Reported measurements

- Zr (polycrystal, β, for W, 1173 to 1523 K): diffusion prefactor D0 (measured) 0.41 cm²/s
- Ca5(PO4)3F (apatite, for Pb): diffusion prefactor D0 (measured) 0.0002 cm²/s
- Zr (P63/mmc, α, 0-29 at.% O, for O, 673 to 973 K): diffusion prefactor D0 (measured) 0.014 cm²/s
- Mg (for Mg, in the basal plane, 740 to 908 K): diffusion prefactor D0 (measured) 1.5 cm²/s
- Ni (fcc, first term of two-exponential fit, for Ni): diffusion prefactor D0 (measured) 0.92 cm²/s
- Si (low dopant concentration, for Ga): diffusion prefactor D0 (measured) 60 cm²/s
- Ni29.9Fe21.2Al48.9 (Pm-3m, B2, for Ni): diffusion prefactor D0 (measured) 2.55 cm²/s
- Al0.978Mg0.022 (polycrystal, for Al, 603 to 733 K): diffusion prefactor D0 (measured) 0.93 cm²/s
- Al (for Mo, 898 to 928 K): diffusion prefactor D0 (measured) 14 cm²/s
- PbS (p-type, 1e18 cm-3 excess S, for Pb, 773 to 1073 K): diffusion prefactor D0 (measured) 5.5e-07 cm²/s
- Ti0.2U0.8 (γ, interdiffusion, for Ti, 1223 to 1348 K): diffusion prefactor D0 (measured) 0.0014 cm²/s
- InSb (high Zn concentration, Q 2.61 eV, for Zn): diffusion prefactor D0 (measured) 6.3e+08 cm²/s